{"formula": "Si (acceptor, for Tl)", "source": "lab-measured", "defect level above the valence band [meV]": 255}
{"formula": "GaAs (acceptor, approximate, for Be)", "source": "lab-measured", "defect level above the valence band [meV]": 28}
{"formula": "SiC (shallow acceptor, Si site, approximate, for B)", "source": "lab-measured", "defect level above the valence band [meV]": 300}
{"formula": "CdTe (acceptor on Te site, 1s3/2 ground state, for As)", "source": "lab-measured", "defect level above the valence band [meV]": 92}
{"formula": "GaN (film, acceptor, for Mg)", "source": "lab-measured", "defect level above the valence band [meV]": 250}
{"formula": "GaAs (hole trap, hole emission activation energy, LPE, for Cu)", "source": "lab-measured", "defect level above the valence band [meV]": 140}
{"formula": "Ge (acceptor, ground-state ionization energy, for Al)", "source": "lab-measured", "defect level above the valence band [meV]": 11.14}
{"formula": "CdTe (acceptor, A center, Al on Cd site, for Cd vacancy-Al complex)", "source": "lab-measured", "defect level above the valence band [meV]": 145}
{"formula": "GaN (acceptor, substitutional, thermal activation energy, approximate, for Mg)", "source": "lab-measured", "defect level above the valence band [meV]": 170}
{"formula": "GaN (film, acceptor, codoped with oxygen, for Mg)", "source": "lab-measured", "defect level above the valence band [meV]": 135}
{"formula": "InP (acceptor, In site, for Zn)", "source": "lab-measured", "defect level above the valence band [meV]": 47.3}
{"formula": "Ga0.28In0.72As0.61P0.39 (acceptor, from donor-acceptor transition, p = 3e17 cm-3, for Zn, 1.6 K)", "source": "lab-measured", "defect level above the valence band [meV]": 32}
{"formula": "GaN (acceptor, MOVPE-grown, for Mg)", "source": "lab-measured", "defect level above the valence band [meV]": 173}
{"formula": "GaAs (acceptor, As site, optical ionization energy, for C)", "source": "lab-measured", "defect level above the valence band [meV]": 27.1}
{"formula": "GaN (acceptor, approximate value, for Mg)", "source": "lab-measured", "defect level above the valence band [meV]": 160}
{"formula": "Ge (first of two levels, for Cr)", "source": "lab-measured", "defect level above the valence band [meV]": 70}
{"formula": "InSb (acceptor, In site, for Zn)", "source": "lab-measured", "defect level above the valence band [meV]": 9.1}
{"formula": "GaAs (acceptor, Ga site, optical, for Zn)", "source": "lab-measured", "defect level above the valence band [meV]": 30.7}
{"formula": "Ga0.85In0.15As0.12Sb0.88 (film, double acceptor, deeper level, for Ga antisite on Sb site)", "source": "lab-measured", "defect level above the valence band [meV]": 76}
{"formula": "InAs (film, acceptor, InMnAs alloy film, acceptor concentration up to 1.0e18 cm-3, for Mn)", "source": "lab-measured", "defect level above the valence band [meV]": 23}
{"formula": "SiC (F-43m, 3C, acceptor, approximate, for B)", "source": "lab-measured", "defect level above the valence band [meV]": 730}
{"formula": "CdTe (acceptor, A center, In on Cd site, for Cd vacancy-In complex)", "source": "lab-measured", "defect level above the valence band [meV]": 142}
{"formula": "ZnSe (acceptor, from fit of hole concentration against temperature, for Li)", "source": "lab-measured", "defect level above the valence band [meV]": 85}
{"formula": "Si (acceptor, 0/-, substitutional, for B)", "source": "lab-measured", "defect level above the valence band [meV]": 45}